Reported measurements

Ca6Si6O17(OH)2 (at 589 nm, xonotlite, least principal value) | experimental | refractive index 1.581
KAlSi2O6 (at 589 nm, leucite, single value) | experimental | refractive index 1.51
KAl3Si3O10(OH)2 (at 589 nm, muscovite, single representative index) | experimental | refractive index 1.592
Al2O3 (at 589 nm, corundum, in the basal plane) | experimental | refractive index 1.768
TlNO3 (at 589 nm, greatest principal value) | experimental | refractive index 1.869
MgSO4(H2O)7 (at 590 nm, epsom salt, greatest principal value) | experimental | refractive index 1.461
HgI2 (at 589 nm, higher of two listed values) | experimental | refractive index 2.7
H2O (at 624 nm, hexagonal ice, along c, 269.55 K) | experimental | refractive index 1.3096